Laboratory data

composition & method & linear thermal expansion coefficient [10⁻⁶/K] \\
\hline
Zr (293 to 973 K) & experiment & 7.1 \\
Te (298 K) & experiment & 16.77 \\
B (polycrystal, 298 to 573 K) & experiment & 4.8 \\
Dy2O3 (cubic) & experiment & 7.74 \\